Values from experiment

composition & method & core-level binding energy [eV] \\
\hline
Sn (3p3/2, for Sn) & experiment & 714.7 \\
Zn (3d, relative to Fermi level, for Zn) & experiment & 10.2 \\